Experimental results

Q: What unit cell has been measured for Nb2O5 (TT (pseudo-hexagonal))?
A: a = 3.607 Å, c = 3.925 Å.